{"formula": "PbTiO3 (amorphous, film, sputtered film, 298 K)", "source": "experimental", "static permittivity": 120}
{"formula": "CaTiO3 (ceramic, perovskite, microwave, approximate)", "source": "experimental", "static permittivity": 170}
{"formula": "Ba2NaNb5O15 (mm2, eps22, unclamped, along b)", "source": "experimental", "static permittivity": 247}
{"formula": "Ta2O5", "source": "experimental", "static permittivity": 28}